Q: What activation energy of diffusion has been measured for Fe (α, paramagnetic, for Fe)?
A: 239.4 kJ/mol.

Task: give the experimental result for V (for Fe, 1473 to 1823 K).
Answer: activation energy of diffusion 318.7 kJ/mol

Task: give the experimental result for Fe (α, for C).
Answer: activation energy of diffusion 84.2 kJ/mol

Task: give the experimental result for SiC (F-43m, β, lattice diffusion, for Si, 2233 to 2533 K).
Answer: activation energy of diffusion 911 kJ/mol

Q: What activation energy of diffusion has been measured for Mg2SiO4 (forsterite, in O2, for O, 1745 to 2007 K)?
A: 416 kJ/mol.

Q: What activation energy of diffusion has been measured for Co (for Co)?
A: 283.4 kJ/mol.

Task: give the experimental result for Fe0.81V0.19 (polycrystal, for V, 1273 to 1723 K).
Answer: activation energy of diffusion 234 kJ/mol

Q: What activation energy of diffusion has been measured for ZrSiO4 (I41/amd, zircon, 4He, natural, radiation-damaged, 4.0e18 alpha/g, for He, along c)?
A: 107 kJ/mol.

Task: give the experimental result for Cr0.0947Fe0.9053 (polycrystal, fcc, for Ni).
Answer: activation energy of diffusion 265.4 kJ/mol

Task: give the experimental result for Ni (lattice self-diffusion, for Ni).
Answer: activation energy of diffusion 284 kJ/mol

Q: What activation energy of diffusion has been measured for Fe71.4Co28.6 (polycrystal, bcc, ferromagnetic, for Co, 903 to 1083 K)?
A: 198 kJ/mol.

Task: give the experimental result for Li (for Zn, 333 to 448 K).
Answer: activation energy of diffusion 54.3 kJ/mol

Q: What activation energy of diffusion has been measured for Cu2O (for Cu)?
A: 151 kJ/mol.

Q: What activation energy of diffusion has been measured for Fe0.84Cr0.16 (polycrystal, for Cr, 1073 to 1673 K)?
A: 218.1 kJ/mol.

Task: give the experimental result for La0.6Sr0.4CoO3 (film, perovskite, approximate, bulk of grains, oxygen-deficient, below 800 C, for Sr).
Answer: activation energy of diffusion 340 kJ/mol

Task: give the experimental result for SiC (self-diffusion, for Si).
Answer: activation energy of diffusion 697 kJ/mol